Forbidden gap
- CsH3(SeO3)2: 4.77 eV
- Si6O3H6: 2.6 eV